Laboratory data

SiO2 (amorphous, fused silica, 50 Hz to 100 MHz, 293 to 423 K) by measurement -> static permittivity 3.8
Cu2O by measurement -> static permittivity 7.1
BaTiO3 (4mm, constant stress, along c) by measurement -> static permittivity 168
LiTaO3 (rhombohedral, 3m, unclamped, along c) by measurement -> static permittivity 47
Ba3Sr2Nb4O15 (ceramic, at 4.6 GHz) by measurement -> static permittivity 51
PbTi0.441Zr0.539Cd0.01W0.01O3 (ceramic, poled, constant stress, along poling axis, along c) by measurement -> static permittivity 670
PrGaO3 by measurement -> static permittivity 24
CaF2 (Fm-3m, fluorite, 80 K) by measurement -> static permittivity 6.51
Al2O3 (R-3c, ceramic, α (corundum), 99.9% pure, at 1 MHz, 298 K) by measurement -> static permittivity 9.8
KTiOAsO4 (at 100 kHz, along c) by measurement -> static permittivity 26
Pb5Sb8S17 (at 10 GHz, 295 K) by measurement -> static permittivity 180
HfO2 (298 K) by measurement -> static permittivity 17
ZnSe (F-43m, zincblende) by measurement -> static permittivity 8.7
Ca3Ba2Ta2TiO12 (ceramic, at 3.8 GHz) by measurement -> static permittivity 48
PbTiO3 (film, at 10 kHz, sputtered film, 298 K) by measurement -> static permittivity 370
Y3Fe5O12 (garnet, commercial microwave ferrite G-113) by measurement -> static permittivity 15
CaF2 (Fm-3m, fluorite, static or low frequency) by measurement -> static permittivity 6.92
Sr2ErSbO6 (tetragonal, at 1 MHz) by measurement -> static permittivity 11.1
SrSO4 (celestite, at radio frequencies, along c) by measurement -> static permittivity 8.26
BaTiO3 (mechanically free (constant stress), along c) by measurement -> static permittivity 168
K0.5Na0.5NbO3 (doped with 0.5% Sr) by measurement -> static permittivity 330
Bi2Se3 (R-3m, trigonal, in the basal plane) by measurement -> static permittivity 113
BiFeO3 (ceramic, at 5 kHz, sintered in N2:O2 9:1, loss 0.055) by measurement -> static permittivity 205
BaTiO3 (ceramic, at 1 kHz, commercial ceramic, 299 K) by measurement -> static permittivity 1200